What is the band gap of K₂Cr₃As₃? It has none, as it is a metal. Cr₂S₃ is a semiconductor whose band gap is 0.9 eV.